According to lab measurements, Ti (Im-3m, bcc, high-temperature allotrope) has a unit cell of a = 3.31 Å.
In the laboratory, LaFeO3 (orthorhombic) shows a unit cell of b = 5.57 Å.